Values from experiment

- NaCl (at 10 kHz to 10 MHz, 358 K): static permittivity (experimental) 5.98
- Al2O3 (at 8.5 GHz, 300 K): static permittivity (experimental) 9.5
- Al2O3 (ceramic, at 1 MHz, 99.9% alumina, 3.96 g/cm3): static permittivity (experimental) 9.8
- Gd2O3 (polycrystal, 298 K): static permittivity (experimental) 11.4
- SiO2 (α-quartz, extrapolated to zero frequency, along c): static permittivity (experimental) 4.635
- Al2O3 (ceramic, 95% density): static permittivity (experimental) 9
- ZnO (clamped (constant strain), 33 component, along c): static permittivity (experimental) 8.84
- ZnO (at 1 cm wavelength): static permittivity (experimental) 8.5
- BaZnF4 (MHz region, along c): static permittivity (experimental) 10
- Sr(Bi0.6Nd0.4)8Ti7O27 (ceramic, microwave frequency): static permittivity (experimental) 108
- KH2PO4 (small-signal, along a, 298 K): static permittivity (experimental) 42
- AlN (hexagonal, point group 6mm, constant stress, along c): static permittivity (experimental) 9.3
- Pb0.85Sr0.15Zr0.53Ti0.47O3 (ceramic, poled ceramic, along poling axis, constant stress, 298 K): static permittivity (experimental) 1260
- HgS (synthetic crystal, in the basal plane, 80 K): static permittivity (experimental) 16.85
- NiNb2O6 (at 5 to 500 kHz, along c, 298 K): static permittivity (experimental) 31.3
- BaZrO3 (at microwave frequency): static permittivity (experimental) 35
- LiTaO3 (unclamped (constant stress), along c, 298 K): static permittivity (experimental) 45
- Ba4Sm8.33EuTi18O54 (pseudo-tungsten-bronze, at microwave frequency): static permittivity (experimental) 78.7
- SiO2 (amorphous, fused quartz): static permittivity (experimental) 3.75
- (Pb0.25Ca0.75)(Ca0.33Nb0.67)O3 (ceramic, perovskite, at microwave frequencies, over 94% dense): static permittivity (experimental) 41.97
- Si (cubic, at 10 kHz, 298 K): static permittivity (experimental) 12
- PbZr0.5Ti0.5O3 (film, approximate, thin film on platinum, annealed at 700 C): static permittivity (experimental) 300
- MoSe2 (in the basal plane): static permittivity (experimental) 20
- LiTaO3 (unclamped (constant stress), along c, 298 K): static permittivity (experimental) 47
- Ba2La3Ti3TaO15 (ceramic, at microwave frequency): static permittivity (experimental) 45.4
- KB5O8(H2O)4 (orthorhombic, clamped, along y): static permittivity (experimental) 4.6
- CaCO3 (eps11 component, at 94 GHz, along a, 298 K): static permittivity (experimental) 8.67
- MgAl2O4 (Fd-3m, ceramic, spinel, at 100 kHz): static permittivity (experimental) 7.2
- Mg0.7Al2.2O4 (ceramic, spinel, at microwave frequency): static permittivity (experimental) 7.7
- SiO2 (quartz, Y-cut, shear-mode transducer, in the basal plane): static permittivity (experimental) 4.58
- SrTb0.5Ta0.5O3 (ceramic, microwave frequency): static permittivity (experimental) 29
- BaTiO3 (tetragonal, constant stress, in the basal plane, 298 K): static permittivity (experimental) 2920